Reported measurements

[lab-measured] Cu (film, electroplated): nanoindentation hardness = 1.19 GPa